Laboratory data

Dy(OH)3 was studied experimentally, and its Curie temperature equals 3.5 K.

As measured, Mn3GaC (antiperovskite, second-order ferromagnetic-paramagnetic transition) is found to have a Curie temperature of 250 K.

Fe80P13C7 (amorphous) was studied experimentally, and its Curie temperature equals 586.55 K.

HoOs2 (P63/mmc, MgZn2 type) was studied experimentally, and its Curie temperature equals 9 K.

As measured, Tb (ferromagnetic to helimagnetic transition) is found to have a Curie temperature of 220 K.

As measured, Fe4(Fe(CN)6)3 (Turnbull's blue) is found to have a Curie temperature of 5.5 K.

As measured, Ni is found to have a Curie temperature of 627.4 K.

As measured, CdCr2S4 (Fd-3m, spinel) is found to have a Curie temperature of 84 K.

GdRh3B2 was studied experimentally, and its Curie temperature equals 105 K.

Ni44.4Mn36.2Sn14.9Cu4.5 (Fm-3m, polycrystal, cubic Heusler austenite, approximate value, austenite phase) was studied experimentally, and its Curie temperature equals 350 K.

As measured, La0.85Li0.15Mn0.7Ti0.3O3 is found to have a Curie temperature of 60 K.

As measured, Gd4.9Ti0.1Si2Ge2 (Pnma, polycrystal, orthorhombic Gd5Si4 type, on heating) is found to have a Curie temperature of 299 K.

ZrFe2 (Fd-3m, C15 Laves) was studied experimentally, and its Curie temperature equals 628 K.

TbN was studied experimentally, and its Curie temperature equals 33.7 K.

Y2Fe17 was studied experimentally, and its Curie temperature equals 327 K.

Mn5Sn3 (hexagonal) was studied experimentally, and its Curie temperature equals 263 K.

CePt (Cmcm, CrB type) was studied experimentally, and its Curie temperature equals 5.8 K.

Sn0.95Co0.05O2 (P42/mnm, film, rutile, oxygen-deficient, pulsed laser deposited on R-plane sapphire) was studied experimentally, and its Curie temperature equals 650 K.

Fe3O4 (Fd-3m, spinel, ferrimagnetic ordering temperature) was studied experimentally, and its Curie temperature equals 848 K.

As measured, Mn2(CN)6(H2O)0.57 is found to have a Curie temperature of 48.7 K.

As measured, Co2B (tetragonal) is found to have a Curie temperature of 429 K.

As measured, MnFe0.6Ga1.4O4 (spinel) is found to have a Curie temperature of 197 K.

As measured, GdRh3B2 (given only as magnetic ordering temperature) is found to have a Curie temperature of 90 K.

As measured, Ni53Mn23.5Ga23.5 (Fm-3m, polycrystal, L2_1 austenite, approximate, melt-spun ribbon annealed at 1073 K) is found to have a Curie temperature of 350 K.